When Nb0.70Zr0.10Ti0.20N0.89 (Fm-3m, B1 (NaCl), onset; metal ratio nominal, N and C contents analysed) is measured, the superconducting temperature is 16 K.

Researchers measured HgBa2Ca2Cu3O8 (with unspecified excess oxygen) and found that its superconducting temperature is 133 K.